Experimental results

- Cu0.706Zn0.294 (300 K): thermal conductivity (experimental) 110 W/(m K)
- FeCr2S4 (Fd-3m, polycrystal, spinel, hot-pressed, over 90% dense, 298 K): thermal conductivity (experimental) 2.8 W/(m K)
- Pt (373 K): thermal conductivity (experimental) 72.8 W/(m K)
- Cu (Fm-3m, fcc, for 101% IACS copper, 293 K): thermal conductivity (experimental) 391 W/(m K)
- Ir (800 K): thermal conductivity (experimental) 132 W/(m K)
- MgAl2O4 (ceramic, spinel, 773 K): thermal conductivity (experimental) 9 W/(m K)
- B4.3C (298 K): thermal conductivity (experimental) 35 W/(m K)
- Bi2S3 (polycrystal, undoped, spark plasma sintered, total, 673 K): thermal conductivity (experimental) 0.67 W/(m K)
- KH2PO4 (298 K): thermal conductivity (experimental) 1.3395 W/(m K)
- UN (approximate value, 1273 K): thermal conductivity (experimental) 18 W/(m K)
- Pd0.472Cu0.528 (293 K): thermal conductivity (experimental) 37.7 W/(m K)
- Ge (p-type, resistivity 3.3e-6 ohm m, 300 K): thermal conductivity (experimental) 64.4 W/(m K)